Reported measurements

TiO2 (I41/amd, anatase, pigment average, visible) was studied experimentally, and its refractive index equals 2.5.
Al2(PO4)(VO4)(H2O)6 (P2/m, at 589 nm, metaschoderite, greatest principal value) was studied experimentally, and its refractive index equals 1.6.
As measured, Al2O3(H2O) (at 589 nm) is found to have a refractive index of 1.6.
As measured, Y2O3 (ceramic, at 435.8 nm) is found to have a refractive index of 1.9.
Y2SiO5 (at 589 nm, monoclinic, Nd-doped gem, greatest principal value) was studied experimentally, and its refractive index equals 1.8.
As measured, KAl3Si3O10(OH)2 (at 589 nm, muscovite, natural rose variety, trace Mn, least principal value) is found to have a refractive index of 1.6.
As measured, NaSi3GaO8 (at 589 nm, greatest principal value) is found to have a refractive index of 1.6.
Sb2S3 (at 589 nm, stibnite, orange light, near D line, along c) was studied experimentally, and its refractive index equals 5.1.
As measured, CdTe (F-43m, at 850 nm, zincblende) is found to have a refractive index of 3.
SiO2 (at 434 nm, α-quartz, in the basal plane) was studied experimentally, and its refractive index equals 1.6.
K2Mg(SO4)2(H2O)6 (at 656 nm, middle principal value) was studied experimentally, and its refractive index equals 1.5.
As measured, ZnCl2 (at 589 nm, uniaxial, single value) is found to have a refractive index of 1.7.
As measured, KAlSi3O8 (at 589 nm, microcline, single tabulated index) is found to have a refractive index of 1.5.
As measured, K3Li2Nb5O15 (at 1064.2 nm, in the basal plane, 303 K) is found to have a refractive index of 2.2.
As measured, H2O (at 760.8 nm, ice, along c, 273 K) is found to have a refractive index of 1.3.
Cs2Mg(SO4)2(H2O)6 (at 486.1 nm, monoclinic Tutton's salt, greatest principal value) was studied experimentally, and its refractive index equals 1.5.